- Fe (α): elastic constant C12 (lab-measured) 134.6 GPa
- KCl (295 K): elastic constant C12 (lab-measured) 6.9 GPa
- Mo (Im-3m, bcc, 1173 K): elastic constant C12 (lab-measured) 163 GPa
- LiCl (Fm-3m, NaCl type, adiabatic, 299 K): elastic constant C12 (lab-measured) 22.23 GPa
- W (298 K): elastic constant C12 (lab-measured) 199 GPa
- Ru (P63/mmc, hcp, 298 K): elastic constant C12 (lab-measured) 187.8 GPa
- CdS (hexagonal): elastic constant C12 (lab-measured) 52.12 GPa
- H2O (hexagonal ice): elastic constant C12 (lab-measured) 7 GPa
- Cu (Fm-3m, fcc, adiabatic, 298 K): elastic constant C12 (lab-measured) 121.8 GPa
- BaF2 (300 K): elastic constant C12 (lab-measured) 41.2 GPa
- NaCl (298 K): elastic constant C12 (lab-measured) 13.1 GPa
- Te (trigonal, 298 K): elastic constant C12 (lab-measured) 8.45 GPa
- CdTe (F-43m, zincblende, 77 K): elastic constant C12 (lab-measured) 38.4 GPa
- Fe1.96Mg0.66Mn0.33Ca0.09Al1.96Si3O12 (garnet, 298 K): elastic constant C12 (lab-measured) 111.9 GPa
- Fe (adiabatic, 298 K): elastic constant C12 (lab-measured) 135.4 GPa
- CsBr (Pm-3m, CsCl type, 298 K): elastic constant C12 (lab-measured) 8.4 GPa
- (ZrO2)0.92(Y2O3)0.08 (cubic, doped with 8% Y2O3, taken as mol%): elastic constant C12 (lab-measured) 91 GPa
- GaAs (298 K): elastic constant C12 (lab-measured) 56.6 GPa
- MgCu2 (Fd-3m): elastic constant C12 (lab-measured) 71.7 GPa
- Sn (white, 77 K): elastic constant C12 (lab-measured) 57.9 GPa
- CdSe (hexagonal, 298 K): elastic constant C12 (lab-measured) 45.2 GPa
- AgBr (Fm-3m, rock-salt, 300 K): elastic constant C12 (lab-measured) 33 GPa
- InAs (zincblende, 300 K): elastic constant C12 (lab-measured) 45.3 GPa
- Li (195 K): elastic constant C12 (lab-measured) 11.27 GPa